Laboratory data

[measured] GaP (isoelectronic trap, nearest-neighbour pair, for Zn-O complex): defect level below the conduction band = 0.3 eV
[measured] Si (shallow donor, ground state, for Bi): defect level below the conduction band = 0.069 eV
[measured] GaAs (deep impurity level, for Cr): defect level below the conduction band = 0.7 eV
[measured] CdS (donor, on Cd site, for Ga): defect level below the conduction band = 0.03 eV
[measured] GaAs (F-43m, zincblende, deep donor, semi-insulating GaAs, for EL2 (As antisite complex)): defect level below the conduction band = 0.75 eV
[measured] GaP (F-43m, zincblende, recombination centre, Cd on Ga site, O on P site, for Cd-O complex): defect level below the conduction band = 0.4 eV
[measured] Si0.7Ge0.3 (radiation-induced, n-type P-doped, for P-vacancy pair): defect level below the conduction band = 0.49 eV
[measured] Si (nitrogen-related level, after annealing, for N): defect level below the conduction band = 0.17 eV
[measured] ZnO (donor, interstitial, for Zn interstitial): defect level below the conduction band = 0.05 eV
[measured] Si (interstitial, donor, for Ti): defect level below the conduction band = 0.27 eV
[measured] GaN (donor, extended-defect behaviour, likely linked to dislocations, for N vacancy): defect level below the conduction band = 0.23 eV
[measured] Si (donor, optical ionisation energy, at liquid helium temperature, about 1e16 dopants per cm3, for As): defect level below the conduction band = 0.0533 eV